Measured properties

AgCl (for Ag) by measurement -> interstitial migration energy 3 kcal/mol
AgBr (for Ag) by measurement -> interstitial migration energy 2.6 kcal/mol